[measured] K2SO4 (c,I): heat of fusion = 36.6 kJ/mol
[measured] Na2MoO4: heat of fusion = 22 kJ/mol
[measured] Cu2Se: heat of fusion = 18 kJ/mol
[measured] Rn: heat of fusion = 3 kJ/mol
[measured] Sb (trigonal): heat of fusion = 19.8 kJ/mol
[measured] Se (grey): heat of fusion = 6.7 kJ/mol
[measured] H2O (ice): heat of fusion = 5.979 kJ/mol
[measured] C2N2: heat of fusion = 8.62 kJ/mol
[measured] TiCl4: heat of fusion = 9.33 kJ/mol
[measured] LiBO2: heat of fusion = 33.81 kJ/mol
[measured] CaAl2Si2O8: heat of fusion = 123 kJ/mol
[measured] Li2O: heat of fusion = 43.1 kJ/mol
[measured] Na2B4O7: heat of fusion = 83.3 kJ/mol
[measured] Tl (β): heat of fusion = 4.142 kJ/mol
[measured] Nd: heat of fusion = 7.13 kJ/mol
[measured] Mg2SiO4: heat of fusion = 142 kJ/mol
[measured] W: heat of fusion = 52.31 kJ/mol
[measured] Li2BeF4: heat of fusion = 44 kJ/mol
[measured] HoBr3: heat of fusion = 50.2 kJ/mol
[measured] ICl (α): heat of fusion = 11.13 kJ/mol
[measured] ZnI2: heat of fusion = 16.7 kJ/mol
[measured] KCN: heat of fusion = 14.64 kJ/mol
[measured] MoO3: heat of fusion = 52.47 kJ/mol
[measured] H2O (P63/mmc, hexagonal ice): heat of fusion = 6.007 kJ/mol
[measured] AlI3: heat of fusion = 15.9 kJ/mol
[measured] BaBr2: heat of fusion = 31.96 kJ/mol
[measured] Na2CO3: heat of fusion = 29 kJ/mol
[measured] Cu (fcc): heat of fusion = 13.3 kJ/mol
[measured] Re: heat of fusion = 33.21 kJ/mol
[measured] Pb: heat of fusion = 5.125 kJ/mol
[measured] Re: heat of fusion = 33.47 kJ/mol
[measured] SnF2: heat of fusion = 13.8 kJ/mol